Reported measurements

Experiments find that Ag2CO3 (298 K) has a formation enthalpy of -506 kJ/mol.